By experiment, one obtains for (Co(NH3)4(NO2)2)NO3 (cis isomer, 298.15 K) a formation enthalpy of -898.7 kJ/mol.

Measurements on BaF2 (298 K) yield a formation enthalpy of -1215 kJ/mol.

By experiment, one obtains for Cr5Si3 (298.15 K) a formation enthalpy of -279.6 kJ/mol.

By experiment, one obtains for Cu6As4S9 (298 K) a formation enthalpy of -419.5 kJ/mol.

By experiment, one obtains for FeCl3 (trigonal) a formation enthalpy of -397 kJ/mol.

Measurements on Al(NO3)3(H2O)9 (monoclinic, 298.15 K) yield a formation enthalpy of -3757 kJ/mol.

By experiment, one obtains for Mg5Al2Si3O10(OH)8 (ordered clinochlore, 298 K) a formation enthalpy of -8909 kJ/mol.

By experiment, one obtains for KCl (298 K) a formation enthalpy of -436.8 kJ/mol.

By experiment, one obtains for Cr2O3 (eskolaite, 298 K) a formation enthalpy of -1135 kJ/mol.

By experiment, one obtains for AuI (298 K) a formation enthalpy of 1.7 kJ/mol.

Measurements on Mg2SiO4 (Pnma, forsterite, assessed for consistency with phase equilibria, 298 K) yield a formation enthalpy of -2174.4 kJ/mol.

By experiment, one obtains for MnO (cubic, 298 K) a formation enthalpy of -384.9 kJ/mol.